compound, source, monoclinic angle β [°]
"LiFeSi2O6 (powder, clinopyroxene)", experimental, 110.12
ZrSe3 (ZrSe3 type), experimental, 97.48
Al2(OH)3PO4 (augelite), experimental, 112.42
KDy2Cl7 (monoclinic angle in unconventional setting P1121/a), experimental, 89.36
CuNaPO4 (β), experimental, 97.25
"S (γ-S7, 163 K)", experimental, 102.08
"Pb5Sb4S11 (α, boulangerite, monoclinic)", experimental, 100.76
NaInBP2O7(OH)3 (monoclinic), experimental, 115.95